Measured properties

composition & method & magnetic order \\
\hline
MnWO4 (P2/c, commensurate collinear AF1 below 7.0 K) & experiment & antiferromagnetic \\